Values from experiment

Measurements on U2PtC2 yield a superconducting temperature of 1.47 K. Measurements on U0.9645Th0.0355Be13 (zero field) yield a superconducting temperature of 0.598 K. By experiment, one obtains for YBa2Cu3O6.8 a superconducting temperature of 90 K. By experiment, one obtains for Hg (solid) a superconducting temperature of 4.1 K. Measurements on Pb (fcc) yield a superconducting temperature of 7.193 K. By experiment, one obtains for YBa2Cu3O7 (ortho-I, approximate, oxygen content near 7.0) a superconducting temperature of 90 K. By experiment, one obtains for TlBa2Y0.7Ca0.3Cu2O7 (ceramic, 1212, zero resistance, nominal composition) a superconducting temperature of 35 K. Measurements on Pb (zone-refined) yield a superconducting temperature of 7.175 K. Measurements on URu2Si2 (approximate, sample dependent) yield a superconducting temperature of 1.2 K. Measurements on Bi2Sr2Ca7Cu8O20 (film, 2278, approximate, highest measured, underdoped single-crystal film, oxygen content 20+x) yield a superconducting temperature of 60 K. By experiment, one obtains for Dy0.6Lu0.4Ni2B2C (polycrystal, approximate value) a superconducting temperature of 6 K. By experiment, one obtains for Y0.9Pr0.1Ba2Cu3O6.64 (ceramic, orthorhombic, onset) a superconducting temperature of 84 K.